For Re₃Si₅Y₂, the energy gap is zero. Tl₂SiS₃ is a semiconductor whose energy gap is approximately 2.6 eV.